Reported measurements

composition	elastic constant C12 (measured) [GPa]
Ge (adiabatic, 298 K)	48.3